Q: What thermal conductivity has been measured for KI (299 K)?
A: 2.09 W/(m K).

Q: What thermal conductivity has been measured for SiO2 (amorphous, 500 K)?
A: 1.64 W/(m K).

Task: give the experimental result for ThO2 (ceramic, dense, fine-grained, typical value, 1773 K).
Answer: thermal conductivity 2 W/(m K)

Task: give the experimental result for Mg0.98Fe0.02SiO3 (polycrystal, enstatite, average over crystal orientations, 298 K).
Answer: thermal conductivity 4.34 W/(m K)